Task: give the experimental result for K3Sr3WNb9O30 (tungsten-bronze type, ferroelectricity marked uncertain).
Answer: ferroelectric Curie temperature 70 °C

Q: What ferroelectric Curie temperature has been measured for Bi0.75Ba0.25Fe0.75Ti0.25O3?
A: 574 °C.

Q: What ferroelectric Curie temperature has been measured for Pb0.92La0.08(Zr0.4Ti0.6)0.98O3 (ceramic, temperature of dielectric constant maximum)?
A: 245 °C.

Task: give the experimental result for Li0.06(Na0.5K0.5)0.94NbO3 (ceramic, tetragonal perovskite, tetragonal to cubic, at 1 kHz).
Answer: ferroelectric Curie temperature 442 °C